Laboratory data

Researchers measured P (black phosphorus, along third principal lattice direction, axis not named, 298 K) and found that its thermal conductivity is 83.4 W/(m K).
Researchers measured Cu0.686Zn0.314 (approximate; composition converted from weight percent, 273 K) and found that its thermal conductivity is 110 W/(m K).
Researchers measured SiC (ceramic, hot-pressed, mean over range, 300 to 1260 K) and found that its thermal conductivity is 90 W/(m K).
Researchers measured Si (film, single-crystal SOI layer, 3 um thick, B-doped 1.0e18 cm-3, 300 K) and found that its thermal conductivity is 119 W/(m K).